Measured properties

- CaSO4(H2O)0.5 (hemihydrate, 298 K): formation enthalpy (experimental) -1575.9 kJ/mol
- VSi2 (298 K): formation enthalpy (experimental) -122 kJ/mol
- FeN0.91 (approximate value): formation enthalpy (experimental) -50 kJ/mol
- K2S4O6 (298 K): formation enthalpy (experimental) -1780.7 kJ/mol
- EuF3 (Pnma, orthorhombic, 298.15 K): formation enthalpy (experimental) -1584.1 kJ/mol
- (NH4)2SO4 (298 K): formation enthalpy (experimental) -1191.9 kJ/mol
- CrCl2 (orthorhombic): formation enthalpy (experimental) -395 kJ/mol
- K2PtBr4 (298 K): formation enthalpy (experimental) -915 kJ/mol